When Bi (R-3m, at 400 nm, R1, lower of two polarisations) is measured, the reflectance is 61.4 %.
Researchers measured Cu (at 2480 nm) and found that its reflectance is 97.9 %.